Reported measurements

NaFe3Al6(Si6O18)(BO3)3(OH)4 (at 589 nm, schorl tourmaline) by measurement -> birefringence 0.02